Values from experiment

formula, source, activation energy of ionic conduction [eV]
"KCl (intrinsic, for Cl)", experimental, 2.36
"Ag2HgI4 (powder, β, pressed powder, 295 to 308 K)", experimental, 0.65
"PbZr0.53Ti0.47O3 (ceramic, attributed to doubly ionised oxygen vacancies, for O)", experimental, 0.8
"SiO2 (quartz, extrinsic (mainly impurity ions), along c)", experimental, 1.81
"Zr(PO4)(H2PO4)(H2O)2 (γ, proton conduction, hydrated, for H)", experimental, 0.24
"FeH(SO4)2(H2O)4 (II, for H)", experimental, 0.42
"SrF2 (polycrystal, cubic, nanocrystalline, ball-milled; DC conductivity times T, for F)", experimental, 0.88
KF (673 to 773 K), experimental, 1.02
"Y0.05Mo0.05Er0.05Bi0.85O1.575 (Fm-3m, ceramic, cubic fluorite, low-temperature range, for O, 723 to 873 K)", experimental, 1.0317
"La0.15Na0.30Li0.25NbO3 (perovskite, nominal composition, for Li)", experimental, 0.48
"AgI (α, for Ag)", experimental, 0.1
"Ce0.86Ca0.14O1.86 (ceramic, high-temperature range, from sigma*T, free vacancies, for O, 873 to 1223 K)", experimental, 0.581
"AgI (β, along c, 358 to 418 K)", experimental, 0.97
"Ce0.83Sm0.17O1.915 (Fm-3m, ceramic, fluorite, for O)", experimental, 0.74
"Sr0.7Y0.3F2.3 (polycrystal, cubic, nanocrystalline, ball-milled; DC conductivity times T, for F)", experimental, 0.67
"NaN3 (along c, 373 to 543 K)", experimental, 0.87